Experimental results

- Ti3Pt (Pm-3n, A15): superconducting temperature (experimental) 0.5 K
- La (one of two values given): superconducting temperature (experimental) 4.9 K